Measured properties

Na2BeF4 (orthorhombic, 298 K) was studied experimentally, and its density equals 2.47 g/cm³.
Al0.55Dy3(Si0.34Al0.66)S7 (hexagonal, X-ray density) was studied experimentally, and its density equals 5.168 g/cm³.
Cu2Se (berzelianite) was studied experimentally, and its density equals 6.835 g/cm³.
As measured, H2 (solid, solid at melting point, 13.96 K) is found to have a density of 0.0871 g/cm³.